Experimental results

[measured] Al2(SO4)2(OH)2(H2O)9 (at 589 nm, lapparentite, natural, minor Na and Mg, least principal value): refractive index = 1.461
[measured] AgBr (mean value over 0.45-30 um): refractive index = 2.2
[measured] K2Ca(CO3)2 (R-3, at 589 nm, buetschliite, along c): refractive index = 1.445
[measured] Ba0.8Na0.4Nb2O6 (at 633 nm, greatest principal value): refractive index = 2.326
[measured] Al2O3 (ruby, Cr-doped laser crystal, in the basal plane): refractive index = 1.763
[measured] TiO2 (film, approximate value, antireflection coating): refractive index = 2.3
[measured] (Al2O3)11(H2O)1.6 (powder, tohdite (KI-Al2O3)): refractive index = 1.73
[measured] GaN (P63mc, at 632 nm, wurtzite): refractive index = 2.37
[measured] CaAl2Si2O8 (at 589 nm, anorthite, low-temperature, least principal value): refractive index = 1.5756
[measured] ZnSe (F-43m, at 589 nm, sphalerite): refractive index = 2.622
[measured] Ta (at 633 nm): refractive index = 1.7
[measured] InSb (at 248 nm): refractive index = 1.307
[measured] KAl2(PO4)2(OH)(H2O)2 (at 589 nm, least principal value): refractive index = 1.536
[measured] BaB2O4 (at 532 nm, β, in the basal plane): refractive index = 1.675
[measured] TiO2 (P42/mnm, rutile, pigment or filler): refractive index = 2.76
[measured] Ca2Ba(CO3)2F2 (Cmcm, at 589 nm, podlesnoite, greatest principal value): refractive index = 1.614
[measured] LiAlSi4O10 (at 589 nm, petalite, least principal value, 298 K): refractive index = 1.504
[measured] TiO2 (I41/amd, at 500 nm, anatase): refractive index = 2.5
[measured] CdGeP2 (at 10600 nm, in the basal plane): refractive index = 3.1422
[measured] ZnS (film, at 550 nm): refractive index = 2.38
[measured] (NH4)2Ca(SO4)2(H2O) (at 589 nm, greatest principal value): refractive index = 1.534
[measured] P2O5: refractive index = 1.6
[measured] K2UO2(SO4)2(H2O)2 (at 589 nm, least principal value): refractive index = 1.514
[measured] NaUO2PO4(H2O)4 (at 589 nm, least principal value): refractive index = 1.559
[measured] CaSi2Nd2O8 (at 589 nm, along c): refractive index = 1.898
[measured] Cu2Cl(OH)3 (atacamite, green light, least principal value): refractive index = 1.831
[measured] LiH2PO3 (at 1060 nm, greatest principal value): refractive index = 1.571
[measured] CaCO3 (powder, ground filler pigment, single average value): refractive index = 1.59
[measured] ZnS (at 600 nm, optically isotropic): refractive index = 2.364
[measured] Ca3Al2O6(CaCO3)3(H2O)29 (at 589 nm, calcium aluminate tricarbonate hydrate, dried over Mg(ClO4)2, partly dehydrated from 32 H2O, greatest principal value): refractive index = 1.48
[measured] Na2SO4 (at 589 nm, thenardite, greatest principal value, 298 K): refractive index = 1.485
[measured] InP (at the band-gap photon energy): refractive index = 3.41